[experimental] ZrC (293 K): linear thermal expansion coefficient = 6.2 10⁻⁶/K
[experimental] Na: linear thermal expansion coefficient = 63 10⁻⁶/K
[experimental] Si3N4 (ceramic, typical of reaction-bonded and hot-pressed, 298 to 1773 K): linear thermal expansion coefficient = 3.6 10⁻⁶/K
[experimental] NaCl: linear thermal expansion coefficient = 42 10⁻⁶/K